Values from experiment

- NH4(Co(NH3)2(NO2)4) (orthorhombic): refractive index (measured) 1.8
- Y2.97Nd0.03Al5O12: refractive index (measured) 1.823
- Ca2Nb2O7 (middle principal value): refractive index (measured) 2.16
- Ta2O5 (film, at 633 nm, dual ion beam sputtered): refractive index (measured) 2.0266
- CaMn(BeOH)2Si5O13(H2O)2 (at 589 nm, chiavennite, natural, Italy, least principal value): refractive index (measured) 1.581
- Pt(NH3)3(NO2)2 (greatest principal value): refractive index (measured) 1.731
- MgF2 (film, typical average for coatings): refractive index (measured) 1.38
- Pb (at 1000 nm, 293 K): refractive index (measured) 1.38